Laboratory data

According to lab measurements, InSe (powder, monoclinic, metastable phase, equation of state fit) has a pressure derivative of the bulk modulus of 5.4.
In the laboratory, LiI (Fm-3m, NaCl structure) shows a pressure derivative of the bulk modulus of 6.15.